Experimental results

- VSe (P63/mmc, NiAs type, for V-Se): bond length (experimental) 2.55 Å
- BaNi2(PO4)2 (shorter of the listed distances for this pair, for P-O): bond length (experimental) 1.502 Å
- KVO3(H2O) (shared oxygen, for V-O): bond length (experimental) 1.95 Å
- ZnCl2 (for Zn-Cl): bond length (experimental) 2.346 Å
- Ge2Sb2Te5 (fcc (metastable cubic), for Ge-Te): bond length (experimental) 2.83 Å
- SrBe0.75Si1.25 (P6/mmm, AlB2 type, mixed Be/X site, for Be-Si): bond length (experimental) 2.33 Å
- Na2MnF5 (P21/c, mean over distorted MnF6 octahedra, for Mn-F): bond length (experimental) 1.935 Å
- TiC0.5 (Fm-3m, NaCl-type, metal-metal nearest-neighbour distance, not the shorter C-Ti bond, for Ti-Ti): bond length (experimental) 3.039 Å